Researchers measured LiCl and found that its Schottky defect formation energy is 212 kJ/mol.